Measured properties

compound	bond length (measured) [Å]
(NH4)2Te(S2O3)2 (P21/c, monoclinic, S4-S5 bond, for S-S)	2.1
W (bcc, for W-W)	2.7
Mg2Al4Si5O18 (Cccm, cordierite, mean over T2-6 tetrahedral site, for Al-O)	1.7
LiErF4 (scheelite, for Li-F)	1.9
CuScO2 (R-3m, delafossite, for Sc-O)	2.1
BaPt(CN)4(H2O)2 (intrachain Pt-Pt spacing, for Pt-Pt)	3.2
Au (at the melting point, for Au-Au, 1338 K)	2.9
Cd3(PO4)2 (P21/c, β', approximate mean, six-coordinated Cd, for Cd-O)	2.3
Zr(SO4)2(H2O) (P-1, γ, S(2)-O(5), for S-O)	1.5
SrSi2 (cP12, for Sr-Si)	3.2
Th2N2S (P-3m1, Ce2O2S type, mean of 4 bonds, for Th-N)	2.4
MgNH4PO4(H2O)6 (Pmn21, struvite, P-O(1), for P-O)	1.5
Tl2Ba2CaCu2O8 (I4/mmm, powder, short bonds, disordered oxygen in TlO layer, for Tl-O)	2
Tm5(BO3)2F9 (C2/c, shortest B-O distance, for B-O, 293 K)	1.4
Ca (Im-3m, γ, bcc, for Ca-Ca, 770 K)	3.9
In (tetragonal, for In-In)	3.2
KAuBr4(H2O)2 (P21/c, shortest of four Au-Br distances, for Au-Br)	2.4
Er10(C2)2I18 (P21/c, shortest of several, for Er-I, 293 K)	2.9
K2Sr(Pt(CN)4)2(H2O)2 (intra-chain Pt-Pt stacking distance, for Pt-Pt)	3.2
Pb2UO2(TeO3)3 (P21/c, uranyl, for U-O)	1.8
Eu3O4 (Pnma, CaFe2O4 type, shortest Eu(3+)-O distance, for Eu-O)	2.2
KReO4 (for Re-O)	1.7
SrCO3 (Pnma, strontianite, aragonite type, shortest of two C-O distances, for C-O)	1.3
Th (Im-3m, β, high-temperature phase, for Th-Th)	3.6